Bi2Te3 | experimental | melting point 580 °C
W | experimental | melting point 3390 °C
TlF3 (in F2 atmosphere) | experimental | melting point 550 °C
MoCl5 | experimental | melting point 201 °C
MgSO4 | experimental | melting point 1127 °C
CdTe (cubic) | experimental | melting point 1092 °C
Pt2Si (congruent) | experimental | melting point 1099 °C
Zn (on melting) | experimental | melting point 419 °C
Nb2O5 | experimental | melting point 1460 °C
Fe2O3 (approximate) | experimental | melting point 1570 °C
Rh (cubic) | experimental | melting point 1964 °C
P3N3Br6 | experimental | melting point 192 °C